composition & method & unit cell \\
\hline
AgNbO3 (Pm-3m, cubic Pm-3m, 903 K) & experiment & a = 3.96 Å \\
(NH4)6P6O18(Te(OH)6)(H2O)2 & experiment & a = 9.9 Å, b = 11.04 Å, c = 7.63 Å \\
Cs2NaTiF6 (hexagonal, Cs2NaCrF6 type) & experiment & a = 6.27 Å, c = 30.91 Å \\
K2Mg(NH2)4 (orthorhombic) & experiment & a = 7.01 Å, b = 7.45 Å, c = 26.01 Å \\
Tl2Ba2CuO6.10 (Tl2201, orthorhombic) & experiment & a = 5.46 Å, b = 5.48 Å, c = 23.2 Å \\
HgPb2 (I4/mmm, leadamalgam) & experiment & a = 3.54 Å, c = 4.53 Å \\
ZrO2 (monoclinic (baddeleyite), 298 K) & experiment & c = 5.31 Å \\
PtSn4 (orthorhombic) & experiment & a = 6.39 Å, b = 6.42 Å, c = 11.36 Å \\
Mn(OH)2 (brucite type) & experiment & a = 3.34 Å \\
In (I4/mmm, A6) & experiment & a = 4.6 Å, c = 4.95 Å \\
Lu0.5Sc0.5FeO3 (P63cm, polycrystal, hexagonal, 300 K) & experiment & a = 5.86 Å, c = 11.71 Å \\
ErFeAsO0.95H0.05 (P4/nmm, ZrCuSiAs type) & experiment & a = 3.82 Å, c = 8.28 Å \\
Al4Si4O10(OH)8(H2O)4 (halloysite (hydrated)) & experiment & a = 5.15 Å, b = 8.9 Å, c = 10.1 Å \\
FeTi (bcc) & experiment & a = 2.98 Å \\
SrMnO3 (P63/mmc, α, hexagonal four-layer) & experiment & a = 5.45 Å, c = 9.09 Å \\
KMnF3 (monoclinic, distorted perovskite, pseudocubic perovskite cell, 92 K) & experiment & a = 4.17 Å, b = 4.17 Å, c = 4.19 Å \\
AlMn3C (perovskite) & experiment & a = 3.87 Å \\
Al1.5Zn0.5Zr (Fd-3m, Cu2Mg type) & experiment & a = 7.47 Å \\
Ti2InC & experiment & c = 14.06 Å \\
LiMnO2 (orthorhombic o-LiMnO2, Pmnm setting, a shortest axis) & experiment & a = 2.81 Å, b = 5.76 Å, c = 4.57 Å \\
PbFe12O19 & experiment & a = 5.89 Å, c = 23.07 Å \\
NaFeBa2Ce2Ti2(Si4O12)2O2(OH)(H2O) (orthojoaquinite-(Ce), orthorhombic) & experiment & a = 10.48 Å, b = 9.66 Å, c = 22.26 Å \\
SiO2 (low tridymite (orthorhombic), below about 100 C, space group unknown) & experiment & a = 17.3 Å, b = 10.1 Å, c = 8.2 Å \\
BiFeO3 (rhombohedral perovskite, 298 K) & experiment & a = 5.56 Å, c = 13.75 Å \\